Reported measurements

As measured, PbS (Fm-3m, rock-salt, for Pb-S) is found to have a bond length of 3 Å.

La0.9Sr0.1FeO3 (La-O1 bond, for La-O) was studied experimentally, and its bond length equals 2.5 Å.